formula & method & bond length [Å] \\
\hline
SiO2 (crystalline, for Si-O) & experiment & 1.61 \\
Ta (Im-3m, bcc, for Ta-Ta, 298 K) & experiment & 2.8606 \\
SrH2 (for Sr-H) & experiment & 2.49 \\
FeF3 (amorphous, film, for Fe-F) & experiment & 1.95 \\